Values from experiment

compound, source, refractive index
NH4ClO4 (solid), experimental, 1.5
"Mg3Ce2(NO3)12(H2O)24 (at 589 nm, along c)", experimental, 1.5
Li3TiCl6 (greatest principal value), experimental, 1.8
"Si (amorphous, film, at 2500 nm, RF magnetron sputtered, from Tauc-Lorentz-Urbach dispersion fit to transmittance)", experimental, 3.2
"LiAlSiO4 (at 589 nm, uniaxial form, along c)", experimental, 1.5
"KSCN (Pbcm, at 589 nm, F5_9, orthorhombic, greatest principal value)", experimental, 1.7
"CaAl2Si3O10(H2O)3 (at 589 nm, scolecite, mineral, anisotropic)", experimental, 1.5
"Te (at 8500 nm, in the basal plane, 298 K)", experimental, 4.8
"BN (F-43m, zincblende)", experimental, 2.1
"As2Se3 (amorphous, at 12000 nm, glass)", experimental, 2.8
"Zn(NH4)2(SO4)2(H2O)6 (P21/c, at 589 nm, greatest principal value)", experimental, 1.5
"Al2O3 (at 589 nm, corundum, along c)", experimental, 1.8
"NaBeSi3O7(OH) (Pnma, at 589 nm, epididymite, optically negative sample, least principal value)", experimental, 1.5
"BiAsO4 (at 589 nm, monoclinic, greatest principal value)", experimental, 2.2
ZnS, experimental, 2.3
"Al5Sb3O14(OH)2 (C2/m, at 589 nm, bahianite, greatest principal value)", experimental, 1.9
"MnCO3 (at 589 nm, rhodochrosite, mean of highest and lowest indices)", experimental, 1.7
"Na2B4O5(OH)4(H2O)3 (at 589 nm, tincalconite, in the basal plane)", experimental, 1.5
"Tl2Zn(SO4)2(H2O)6 (at 589 nm, monoclinic, greatest principal value)", experimental, 1.6
"As2S3 (amorphous, at 1550 nm)", experimental, 2.4
"LiNbO3 (at 1060 nm, congruently melting composition, slightly Li-deficient, in the basal plane, 297.65 K)", experimental, 2.2
"LiF (at 1060 nm, 298 K)", experimental, 1.4
"GeO2 (P42/mnm, at 589 nm, rutile type, least principal value)", experimental, 2
"BaF2 (at 265.2 nm, 298 K)", experimental, 1.5